Measured properties

[measured] Be3Al2Si6O18 (beryl, 323 K): heat capacity = 452 J/(mol K)
[measured] Sb (298.15 K): heat capacity = 26.23 J/(mol K)
[measured] Bi3TaO7 (298.15 K): heat capacity = 235.2 J/(mol K)
[measured] Ca3Fe2Si3O12 (Ia-3d, andradite, 298 K): heat capacity = 351.88 J/(mol K)
[measured] SiO2 (quartz, 298 K): heat capacity = 44 J/(mol K)
[measured] Ag (Fm-3m, fcc, 298 K): heat capacity = 25.36 J/(mol K)
[measured] CuMg2 (mean over 17-100 C, 290 to 373 K): heat capacity = 73.86 J/(mol K)
[measured] CdCl2 (R-3m, C19, 298.15 K): heat capacity = 74.57 J/(mol K)
[measured] Ir (293 K): heat capacity = 24.87 J/(mol K)
[measured] SrF2 (300 K): heat capacity = 70.2 J/(mol K)
[measured] ZnCO3 (298 K): heat capacity = 79.7 J/(mol K)
[measured] Al: heat capacity = 24.9 J/(mol K)
[measured] Si (330 K): heat capacity = 21.54 J/(mol K)
[measured] Mg2SiO4 (Pnma, forsterite, 298 K): heat capacity = 117.9 J/(mol K)
[measured] AlAs: heat capacity = 46 J/(mol K)
[measured] KClO4: heat capacity = 112.5 J/(mol K)
[measured] Al2SiO5 (andalusite, 298 K): heat capacity = 122.8 J/(mol K)
[measured] AlCl3 (298.15 K): heat capacity = 91.8 J/(mol K)
[measured] Fe3O4 (298 K): heat capacity = 148.7 J/(mol K)
[measured] Tb (P63/mmc, hcp): heat capacity = 27.3 J/(mol K)
[measured] Ga: heat capacity = 26.2 J/(mol K)
[measured] ZnFe2O4 (Fd-3m, spinel, 298.16 K): heat capacity = 138 J/(mol K)
[measured] C (Fd-3m, diamond, 298.15 K): heat capacity = 6.061 J/(mol K)
[measured] Tb (P63/mmc, α, close-packed hexagonal, 298 K): heat capacity = 28.89 J/(mol K)
[measured] NiS (β (rhombohedral), 298.15 K): heat capacity = 47.112 J/(mol K)
[measured] Bi (293 to 373 K): heat capacity = 26.1 J/(mol K)
[measured] BiCl3 (298 K): heat capacity = 105 J/(mol K)
[measured] Mn (complex cubic): heat capacity = 24.6 J/(mol K)
[measured] Pd (298 K): heat capacity = 26.01 J/(mol K)
[measured] Fe (annealed, mean over range, 293 to 373 K): heat capacity = 26.78 J/(mol K)
[measured] C (diamond, 298.15 K): heat capacity = 6.125 J/(mol K)
[measured] Zr (mean over temperature range, 273 to 373 K): heat capacity = 25.5 J/(mol K)